Reported measurements

| compound | static permittivity, lab-measured |
|---|---|
| GaPO4 (low-temperature form, point group 32, unclamped, at 1 kHz, along c, 298 K) | 6.6 |